Pd | experimental | melting point 1545 °C